As measured, BaZnFe6O11 (R-3m, Y-type hexagonal ferrite) is found to have a unit cell of a = 5.88 Å, c = 43.6 Å.

FeAsSe (arsenopyrite type, 298 K) was studied experimentally, and its unit cell equals b = 5.89 Å.

CsC16 (KC16 type) was studied experimentally, and its unit cell equals a = 4.94 Å, c = 18.51 Å.

As measured, Tl2LiBi(NO2)6 (J2_1 or related cubic structure) is found to have a unit cell of a = 10.66 Å.

As measured, NaCoO2 (powder, rhombohedral) is found to have a unit cell of a = 2.88 Å, c = 15.58 Å.

Th0.23Pd0.77 (P63/mmc, powder, D0_24 (TiNi3 type)) was studied experimentally, and its unit cell equals a = 5.85 Å, c = 9.66 Å.

Cd7Sb12O36F2 (cubic KSbO3 type) was studied experimentally, and its unit cell equals a = 9.2 Å.

PrFeAsO0.85F0.15 (P4/nmm, ZrCuSiAs type) was studied experimentally, and its unit cell equals a = 3.97 Å, c = 8.56 Å.

As measured, Cu3As (I-43d, domeykite) is found to have a unit cell of a = 9.62 Å.

Ir2MnGa (Fm-3m, L21, 298 K) was studied experimentally, and its unit cell equals a = 6.05 Å.

As measured, Pu (β, mI34, above 122 °C) is found to have a unit cell of a = 9.28 Å, b = 10.46 Å, c = 7.86 Å.

As measured, SiC (cubic, 300 K) is found to have a unit cell of a = 4.36 Å.

Th2Zn17 (R-3m, Th2Zn17 type, hexagonal axes) was studied experimentally, and its unit cell equals a = 9.03 Å, c = 13.2 Å.

As measured, Co75B10Si15 (P63/mmc, hcp, random solid solution, crystallised from amorphous at 350 C) is found to have a unit cell of a = 2.52 Å, c = 4.08 Å.

CaCe(CO3)2F (synchisite) was studied experimentally, and its unit cell equals a = 7.1 Å, c = 54.72 Å.

As measured, NbB (Bf) is found to have a unit cell of a = 3.31 Å, b = 8.74 Å, c = 3.18 Å.

CaBePO4F (herderite) was studied experimentally, and its unit cell equals c = 4.8 Å.

MnO (Fm-3m, rock salt, chemical cell, 293 K) was studied experimentally, and its unit cell equals a = 4.43 Å.

As measured, ZrP2 (PbCl2 type) is found to have a unit cell of a = 6.49 Å, b = 8.74 Å, c = 3.51 Å.

ThCu2Si2 (I4/mmm, ThCr2Si2 type) was studied experimentally, and its unit cell equals a = 4.1 Å, c = 9.86 Å.

HgBa2Ca0.86Sr0.14Cu2O6.11 (P4/mmm, Hg-1212, Hg site 91% occupied) was studied experimentally, and its unit cell equals a = 3.86 Å, c = 12.66 Å.

As measured, LaNiO3 (rhombohedral) is found to have a unit cell of a = 5.46 Å, c = 6.57 Å.

As measured, TiO2 (I41/amd, powder, anatase, doped with 0.9% V) is found to have a unit cell of a = 3.79 Å, c = 9.51 Å.

As measured, CuBi2O4 (P4/ncc, kusachiite) is found to have a unit cell of a = 8.51 Å, c = 5.82 Å.

As measured, NaAlSiO4 (polycrystal, calcium ferrite type, quenched to ambient pressure, 298 K) is found to have a unit cell of a = 10.14 Å.

As measured, Li2Ti(S2O7)3 (R-3) is found to have a unit cell of a = 14.68 Å, c = 37.9 Å.

As measured, Pd2Ge (C22) is found to have a unit cell of a = 6.67 Å.

Ar (Fm-3m, fcc, 4 K) was studied experimentally, and its unit cell equals a = 5.31 Å.

As measured, Al0.4Zn0.6 (β, fcc) is found to have a unit cell of a = 3.99 Å.

As measured, Xe2F11AuF6 is found to have a unit cell of a = 9.12 Å, b = 8.54 Å, c = 15.73 Å.

As measured, Na is found to have a unit cell of a = 4.23 Å.

As measured, Mo2N (fcc) is found to have a unit cell of a = 4.13 Å.